Reported measurements

In the laboratory, MoB (β, TaB type) shows a density of 8.2 g/cm³.
In the laboratory, BaTiO3 (tetragonal, 293 K) shows a density of 6.08 g/cm³.
According to lab measurements, K2O (cubic, 293 K) has a density of 2.32 g/cm³.
In the laboratory, Ca3B2N4 (β, cubic, calculated from X-ray cell) shows a density of 2.511 g/cm³.
In the laboratory, Lu (initial density of shock samples) shows a density of 9.74 g/cm³.
In the laboratory, Cu13Ge2Fe2S16 (germanite, cubic) shows a density of 4.46 g/cm³.
In the laboratory, CuO (tenorite) shows a density of 6.4 g/cm³.
According to lab measurements, ZnS has a density of 4.11 g/cm³.
In the laboratory, NaPO3 (amorphous) shows a density of 2.476 g/cm³.
In the laboratory, Al2Se3 (α, monoclinic) shows a density of 3.91 g/cm³.
According to lab measurements, Al2O3 (R-3c, sapphire, whisker, 298 K) has a density of 4 g/cm³.
In the laboratory, K2CdGe3Se8 (monoclinic) shows a density of 4.165 g/cm³.
In the laboratory, TlCl (doped with Be and I) shows a density of 7 g/cm³.
According to lab measurements, BeO (bromellite, 299 K) has a density of 3.008 g/cm³.
According to lab measurements, Lu2S3 (R-3c, corundum, X-ray density) has a density of 6.25 g/cm³.
In the laboratory, Na2Ca3(SO4)2(B5O8(OH)2)Cl (C2/c, heidornite, calculated from X-ray cell) shows a density of 2.698 g/cm³.
According to lab measurements, C (Fd-3m, diamond, 293 K) has a density of 3.514 g/cm³.
In the laboratory, NaFe3Al6(BO3)3Si6O18(OH)4 (schorl, printed as specific gravity) shows a density of 3.15 g/cm³.
According to lab measurements, Yb2(SO4)3 (sample not very pure, 296 K) has a density of 3.964 g/cm³.
In the laboratory, ThTi2O6 (C2/m, β, brannerite, directly measured) shows a density of 6 g/cm³.
According to lab measurements, Pu3Tl (Pm-3m, AuCu3 type, from X-ray cell) has a density of 14.5 g/cm³.
In the laboratory, Lu2Co17 (P63/mmc, Th2Ni17 type) shows a density of 9.41 g/cm³.
In the laboratory, FeSi (P213, cubic) shows a density of 6.21 g/cm³.
In the laboratory, SiC (hexagonal, specific gravity) shows a density of 3.17 g/cm³.